Measured properties

ZnSe (acceptor, shallower of two levels, approximate value, for P) | experimental | defect level above the valence band 85 meV
SiC (P63mc, 6H, shallow acceptor, for B) | experimental | defect level above the valence band 350 meV
SiC (R3m, 15R, acceptor, cubic-like site, for Al) | experimental | defect level above the valence band 236 meV
GaN (film, acceptor, Mg+P co-implanted, annealed at 1100 °C, for Mg) | experimental | defect level above the valence band 171 meV
SiC (P63mc, 4H, acceptor, typical activation energy, for Al, 300 K) | experimental | defect level above the valence band 200 meV
Si (acceptor, ionization energy, for In) | experimental | defect level above the valence band 155 meV
ZnO (deep acceptor, Na on Zn site, for Na) | experimental | defect level above the valence band 600 meV
GaAs (shallow acceptor, for Zn, 5 K) | experimental | defect level above the valence band 30.7 meV
Hg0.79Cd0.21Te (6e+16 carriers per cm³, acceptor, for Sb) | experimental | defect level above the valence band 7 meV
Si (acceptor, for B) | experimental | defect level above the valence band 44.3 meV
GaAs (hole trap HB4, hole emission activation energy, LPE, for Cu) | experimental | defect level above the valence band 440 meV
ZnO (film, acceptor, P on O site, from spectral peak position, for P) | experimental | defect level above the valence band 120 meV
GaP (acceptor, Ga site, for Zn) | experimental | defect level above the valence band 69.7 meV
GaAs0.62P0.38 (acceptor, Be-implanted and annealed, for Be) | experimental | defect level above the valence band 35 meV
Si ((+/0), hole trap activation energy, for divacancy) | experimental | defect level above the valence band 210 meV
CuInSe2 (film, acceptor, Fe2+ on In site, tentative assignment, for Fe) | experimental | defect level above the valence band 380 meV